Experiments find that Pb (for Sn) has an activation energy of diffusion of 1.1297 eV.